Measured properties

CdTe (direct, 300 K) | experimental | band gap 1.51 eV
Ga2O3 (β) | experimental | band gap 4.7 eV
SnTe (Fm-3m, rock-salt, direct, 4 K) | experimental | band gap 0.26 eV
Si (amorphous, film, hydrogenated, from silane) | experimental | band gap 1.7 eV
SiO2 (amorphous, approximate, nearly 9) | experimental | band gap 9.0 eV
GaSe (direct, approximate, average over polarisations, 298 K) | experimental | band gap 2.0 eV
Na2KSb (p-type photocathode) | experimental | band gap 1.0 eV
Ag2S (orthorhombic) | experimental | band gap 1.2 eV
Bi2O3 (indirect) | experimental | band gap 2.5 eV
GaN (P63mc, wurtzite, bulk region away from stacking fault, parabolic fit of loss function 7-13 eV, uncertainty 0.3 eV, EELS) | experimental | band gap 3.4 eV
Si (approximate) | experimental | band gap 1.1 eV
NaCl (Fm-3m) | experimental | band gap 8.75 eV
In2S3 | experimental | band gap 1.96 eV
CdSnP2 | experimental | band gap 1.17 eV
CdSe (bulk (large) crystals) | experimental | band gap 1.7 eV
Si (Si136 type-II clathrate, approximate value, empty clathrate) | experimental | band gap 2.0 eV
TiO2 (I41/amd, anatase, indirect, approximate) | experimental | band gap 3.2 eV
GaP (indirect, at low temperature) | experimental | band gap 2.3 eV
ZnAs2 | experimental | band gap 0.92 eV
Cu2S (γ (chalcocite), optical edge, direct or indirect nature disputed, 300 K) | experimental | band gap 1.2 eV
PbI2 (hexagonal) | experimental | band gap 2.3 eV
Cd3P2 (tetragonal) | experimental | band gap 0.55 eV
Lu2O3 (film, transport gap, photoconductivity) | experimental | band gap 5.8 eV
SiC (F-43m, 3C, approximate) | experimental | band gap 2.3 eV